- Ge (cubic, for Ge-Ge, 293 K): bond length (lab-measured) 2.45 Å
- K2ReOCl5 (bond trans to another halogen, for Re-Cl): bond length (lab-measured) 2.39 Å
- NiTe2 (P-3m1, powder, CdI2 type, natural melonite sample, for Ni-Te): bond length (lab-measured) 2.59 Å
- Na2Se2 (within the diselenide ion, for Se-Se): bond length (lab-measured) 2.38 Å
- FeTiO3 (R-3, ilmenite, shorter of two Ti-O distances, for Ti-O): bond length (lab-measured) 1.877 Å
- BN (zincblende, for B-N): bond length (lab-measured) 1.57 Å
- NdO (for Nd-O): bond length (lab-measured) 2.5 Å
- H2O2 (solid, not corrected for thermal motion, for O-H): bond length (lab-measured) 0.988 Å
- NdPtSb (P63mc, modified CaIn2-type, for Pt-Sb): bond length (lab-measured) 2.647 Å
- AsO2 (As(V), tetrahedral, bridging O, for As-O): bond length (lab-measured) 1.72 Å
- AgSbS2 (miargyrite, shorter of two listed distances, for Ag-S): bond length (lab-measured) 2.36 Å
- Cs3Cr2Cl9 (mean, 12-coordinated Cs site II, for Cs-Cl): bond length (lab-measured) 3.6 Å
- ReB2 (ReB2 type (hP6), for Re-B): bond length (lab-measured) 2.228 Å
- C (monolayer, graphene, for C-C): bond length (lab-measured) 1.42 Å
- AlMn2B2 (Cmmm, AlMn2B2 type, for Mn-Al): bond length (lab-measured) 2.6 Å
- Ca(UO2)(UO2H)(SiO4)(SiO3OH)(H2O)4 (β-uranophane, shortest uranyl bond, first of two U sites, for U-O): bond length (lab-measured) 1.77 Å
- V3Si (Pm-3n, A15, for V-V): bond length (lab-measured) 2.361 Å
- Cu(NO3)2(H2O)2.5 (C2/c, for N-O): bond length (lab-measured) 1.222 Å
- (UO)2ErS3 (I4/mmm, for Er-S): bond length (lab-measured) 2.6785 Å
- Kr (Fm-3m, fcc, extrapolated to 0 K and zero pressure, for Kr-Kr): bond length (lab-measured) 4.01 Å
- B (R-3m, α-rhombohedral, average within B12 icosahedron, for B-B): bond length (lab-measured) 1.79 Å
- ZnAg (Pm-3m, CsCl type, for Zn-Ag): bond length (lab-measured) 2.73 Å
- Pb3Fe2WO9 (ceramic, local rhombohedral model, 2 of 6 W-O bonds, longest, for W-O, 120 K): bond length (lab-measured) 2.29 Å
- (TeO2)2(HNO3) (orthorhombic, shortest of four Te-O distances, for Te-O): bond length (lab-measured) 1.88 Å
- MgB2 (P6/mmm, AlB2 type, for B-B): bond length (lab-measured) 1.78 Å
- PaH3 (for Pa-H): bond length (lab-measured) 2.31 Å
- PaN (Fm-3m, rocksalt, for Pa-N): bond length (lab-measured) 2.5235 Å
- KV(SO4)2 (R-3, for S-O, 143 K): bond length (lab-measured) 1.455 Å
- NbS3 (P-1, triclinic, short distance in Nb pairs along b, for Nb-Nb): bond length (lab-measured) 3.037 Å
- KH2PO4 (shorter of two K-O distances, for K-O, 132 K): bond length (lab-measured) 2.802 Å
- Ca5(PO4)3F (P63/m, fluorapatite, mean over PO4 tetrahedron, for P-O): bond length (lab-measured) 1.536 Å
- Mg(PO2Cl2)2(POCl3)2 (P-1, P(2)-Cl(4), POCl3 group, for P-Cl): bond length (lab-measured) 1.944 Å